Experimental results

formula & method & Curie temperature [°C] \\
\hline
Fe3C (cementite, orthorhombic) & experiment & 230 \\
Y2Co17 & experiment & 913 \\
Fe75Si10B15 (amorphous, melt-spun wire) & experiment & 457 \\
MnBi (P63/mmc, NiAs type) & experiment & 343 \\
Mg0.8Cu0.2Fe1.36Cr0.64O4 (spinel) & experiment & 130 \\
NiFe2O4 (powder, inverse spinel, approximate, un-milled starting powder) & experiment & 591 \\
Pr2Fe14B (polycrystal, nanocrystalline ribbon) & experiment & 287 \\
BaFe12O19 (ceramic, hexaferrite) & experiment & 450 \\
Mn0.79Zn0.21Fe2O4 (ceramic) & experiment & 210 \\
Fe3C (cementite, cementite within unalloyed silicon-free cast iron, 3.72% C) & experiment & 200 \\
Fe65Co35 & experiment & 920 \\
Fe2O3 (hematite (α), approximate; weak parasitic ferromagnetism of spin-canted antiferromagnet) & experiment & 675 \\